Measured properties

formula & method & hardness [GPa] \\
\hline
AlN (298 K) & experiment & 12 \\